Laboratory data

Experiment gives MnY4S7 (Y5S7 type) a unit cell of a = 12.67 Å.
Experiment gives SnSe (film, orthorhombic, from Sn-enriched precursor, 298 K) a unit cell of a = 11.52 Å, b = 4.16 Å, c = 4.43 Å.
Experiment gives LiF (Fm-3m, rock salt) a unit cell of a = 4.014 Å.
Experiments find that CaGa2 (AlB2 type) has a unit cell of a = 4.31 Å, c = 4.31 Å.
Experiments find that Cu3Al (2H martensite (γ'), orthorhombic, Cu-Al martensite, about 25-28 at% Al) has a unit cell of a = 4.51 Å, b = 5.2 Å, c = 4.22 Å.
Experiment gives BaY2O4 (powder, 298 K) a unit cell of a = 10.364 Å, b = 12.081 Å, c = 3.441 Å.
Experiments find that Tb2O3 (monoclinic) has a unit cell of a = 14.03 Å, b = 3.536 Å, c = 8.717 Å.
Experiments find that NaAlSi3O8 (albite) has a unit cell of a = 8.14 Å, b = 12.86 Å, c = 7.17 Å.